{"formula": "BaAl2Ge2O8 (celsian type)", "source": "measured", "unit cell": "a = 8.799 Å, b = 13.371 Å, c = 14.727 Å"}